Researchers measured Co0.95Pd0.05Te0.05Sb3 (polycrystal) and found that its Poisson's ratio is 0.23.

When Ag (polycrystal, rod, 291 K) is measured, the Poisson's ratio is 0.38.